By experiment, one obtains for Na4Np12F46O3 (P63/mmc, for Np-O) a bond length of 2.3 Å.
By experiment, one obtains for SbF3 (for Sb-F) a bond length of 1.9 Å.